Ge (Fd-3m, (110) face, diamond) | measured | Knoop hardness 780 kgf/mm²
NbC (cubic, 293 K) | measured | Knoop hardness 2300 kgf/mm²
W5Si3 (100 g load) | measured | Knoop hardness 770 kgf/mm²
TbB66 (polycrystal, 100 g load) | measured | Knoop hardness 2340 kgf/mm²
U3Si2 (P4/mbm, tetragonal, 100 g load, mean of 522-728) | measured | Knoop hardness 593 kgf/mm²
Al2O3 (ceramic, 99.5% Al2O3, 1000 g load, single indentation) | measured | Knoop hardness 1368 kgf/mm²
Fe3C (cementite) | measured | Knoop hardness 1100 kgf/mm²
SiO2 (amorphous, fused silica) | measured | Knoop hardness 615 kgf/mm²
LiNbO3 ((001) face, 50 g load) | measured | Knoop hardness 570 kgf/mm²
CaLa2S4 | measured | Knoop hardness 570 kgf/mm²
VB2 (hexagonal) | measured | Knoop hardness 2800 kgf/mm²
LiF | measured | Knoop hardness 120 kgf/mm²
HfC (823 K) | measured | Knoop hardness 1000 kgf/mm²
AlN (100 g load, average) | measured | Knoop hardness 1225 kgf/mm²
TlCl | measured | Knoop hardness 13 kgf/mm²
Mo (Im-3m, bcc, 100 g load) | measured | Knoop hardness 220 kgf/mm²
TaSi2 (ceramic, 100 g load, 298 K) | measured | Knoop hardness 1200 kgf/mm²
GaAs (25 g indentation load) | measured | Knoop hardness 750 kgf/mm²
Ni (polycrystal, 25 g load, as-received rod) | measured | Knoop hardness 108 kgf/mm²
Al2O3 (R-3c, corundum, average over a range of values) | measured | Knoop hardness 2004 kgf/mm²
Al2O3 (ceramic, hot pressed) | measured | Knoop hardness 2000 kgf/mm²
TiN (cubic, 30 g load) | measured | Knoop hardness 2160 kgf/mm²
Mo2C (100 g load) | measured | Knoop hardness 1600 kgf/mm²
Si (100 g load, orientation-dependent) | measured | Knoop hardness 950 kgf/mm²